Pd (α, for D, 593 to 923 K) | lab-measured | diffusion prefactor D0 0.00446 cm²/s
MgO (for Ni, 1473 to 1573 K) | lab-measured | diffusion prefactor D0 6e-06 cm²/s
Tl (hexagonal, for Tl, in the basal plane) | lab-measured | diffusion prefactor D0 0.4 cm²/s
GaSb (for In, 673 to 923 K) | lab-measured | diffusion prefactor D0 1.2e-07 cm²/s
Pt (fcc, second term of two-exponential fit, for Pt) | lab-measured | diffusion prefactor D0 0.6 cm²/s
U (α, chemical diffusion, for H, 663 to 903 K) | lab-measured | diffusion prefactor D0 0.0195 cm²/s
GaSb (component labelled I, for Fe, 773 to 923 K) | lab-measured | diffusion prefactor D0 0.05 cm²/s
Ni (chemical diffusion, up to solubility limit, for C, 1003 to 1293 K) | lab-measured | diffusion prefactor D0 2.48 cm²/s
CdTe (saturated Te pressure, for Cd, 923 to 1173 K) | lab-measured | diffusion prefactor D0 15.8 cm²/s
LaPO4 (P21/c, monazite, 3He, synthetic, proton-bombarded, 569 um grain, for He) | lab-measured | diffusion prefactor D0 18.2 cm²/s
Cu0.85Zn0.15 (polycrystal, chemical interdiffusion coefficient, for Zn, 1105 to 1223 K) | lab-measured | diffusion prefactor D0 0.614 cm²/s
GaSb (for In) | lab-measured | diffusion prefactor D0 1.2e-07 cm²/s
Pb0.9997Au0.0003 (for Pb) | lab-measured | diffusion prefactor D0 6.7 cm²/s
Zr (β, for Cr, 1187 to 1513 K) | lab-measured | diffusion prefactor D0 0.007 cm²/s
Si0.95Ge0.05 (for Ge, 1153 to 1523 K) | lab-measured | diffusion prefactor D0 915 cm²/s
NiAl2O4 (spinel, for Cr) | lab-measured | diffusion prefactor D0 0.0012 cm²/s
Ni (below 1 at% Mn, for Mn) | lab-measured | diffusion prefactor D0 7.5 cm²/s
SiO2 (amorphous, film, B2O3 vapor source, O2+N2 ambient, for B) | lab-measured | diffusion prefactor D0 7.23e-06 cm²/s
Nb (polycrystal, for Co, 1834 to 2325 K) | lab-measured | diffusion prefactor D0 0.74 cm²/s
Si (intrinsic diffusion, with Q = 4.20 eV, for As) | lab-measured | diffusion prefactor D0 60 cm²/s
CaFe2O4 (for Fe) | lab-measured | diffusion prefactor D0 0.4 cm²/s
Ni (dilute solute, about 1% alloy diffusion couple, for Al) | lab-measured | diffusion prefactor D0 1.87 cm²/s
Si (n-type Si, B or B2O3 coated source, for B) | lab-measured | diffusion prefactor D0 17.1 cm²/s
Nb (D/Nb = 0.048, for D) | lab-measured | diffusion prefactor D0 0.00052 cm²/s
Mg2SiO4 (forsterite, Fe-Mg interdiffusion, low-temperature regime, for Fe, along c, 1273 to 1398 K) | lab-measured | diffusion prefactor D0 8e-07 cm²/s
Tl (alpha, for Tl, along c, 420 to 500 K) | lab-measured | diffusion prefactor D0 0.4 cm²/s
Mo0.23Ni0.77 (polycrystal, for Ni, 1373 to 1573 K) | lab-measured | diffusion prefactor D0 0.12 cm²/s
Co (for Fe, 1396 to 1573 K) | lab-measured | diffusion prefactor D0 0.16 cm²/s
TiSi2 (for P, 823 to 1073 K) | lab-measured | diffusion prefactor D0 5.4e-05 cm²/s
YbPO4 (I41/amd, zircon structure, 3He, synthetic, for He) | lab-measured | diffusion prefactor D0 376 cm²/s
Ni0.514Co0.486 (for Ni, 1172 to 1465 K) | lab-measured | diffusion prefactor D0 0.21 cm²/s
Fe0.547Ni0.453 (polycrystal, for W) | lab-measured | diffusion prefactor D0 13.9 cm²/s